Values from experiment

Measurements on AuCl3 (298 K) yield a formation enthalpy of -28.3 kcal/mol. By experiment, one obtains for NpBr4 (298 K) a formation enthalpy of -183 kcal/mol. By experiment, one obtains for Sr7Fe10O22 (298 K) a formation enthalpy of -2032.7 kcal/mol. Measurements on WO2 (monoclinic) yield a formation enthalpy of -137 kcal/mol. By experiment, one obtains for Ni(IO3)2(H2O)2 (α, 298 K) a formation enthalpy of -264.9 kcal/mol. By experiment, one obtains for Ni2P (298 K) a formation enthalpy of -44.17 kcal/mol. Measurements on W5Si3 (298 K) yield a formation enthalpy of -32.16 kcal/mol. By experiment, one obtains for Rb2S (298 K) a formation enthalpy of -83.2 kcal/mol.